Values from experiment

formula, source, electron mean free path [nm]
"Cu (film, polycrystalline film, 293 K)", experimental, 45
"CoSi2 (film, from conductivity; ballistic electrons agree within 10%, 300 K)", experimental, 8.5
"Cu (film, 298 K)", experimental, 45